Values from experiment

- CrCl3 (monolayer, easy-plane): magnetic order (experimental) ferromagnetic
- MnAu3: magnetic order (experimental) antiferromagnetic
- ThMn2Si2 (I4/mmm, ThCr2Si2 type): magnetic order (experimental) antiferromagnetic
- PrPt2 (Fd-3m, powder, MgCu2 type): magnetic order (experimental) ferromagnetic
- YFe0.98Co0.01Ti0.01O3 (polycrystal): magnetic order (experimental) antiferromagnetic
- MnO2 (P42/mnm, rutile (β, pyrolusite), helicoidal order): magnetic order (experimental) antiferromagnetic
- PbVO3 (film, G-type, epitaxial c-axis film on NdGaO3(110)): magnetic order (experimental) antiferromagnetic
- Mn3Zn0.41Ag0.41N: magnetic order (experimental) antiferromagnetic
- Gd3C (298 K): magnetic order (experimental) ferromagnetic
- CuBrCa2Nb3O10 (P4/mmm): magnetic order (experimental) antiferromagnetic
- In0.998Cr0.002N (film, wurtzite): magnetic order (experimental) ferromagnetic
- HoCo12B6 (R-3m): magnetic order (experimental) ferrimagnetic
- Fe3S4 (greigite, 300 K): magnetic order (experimental) ferrimagnetic
- MnMoO4: magnetic order (experimental) antiferromagnetic
- LuFe2 (Fd-3m, C15): magnetic order (experimental) ferromagnetic
- YbCoO3 (orthorhombic): magnetic order (experimental) antiferromagnetic